Measured properties

Experiments find that MgSiO3 (ilmenite, average, 6-coordinated Si, for Si-O) has a bond length of 1.8 Å.

Experiment gives SiO2 (α-tridymite, average Si-O distance, for Si-O) a bond length of 1.6 Å.

Experiment gives SrLiB9O15 (average over the Sr coordination shell, for Sr-O) a bond length of 2.8 Å.

Experiments find that UO3 (ReO3 type, for U-O) has a bond length of 2.1 Å.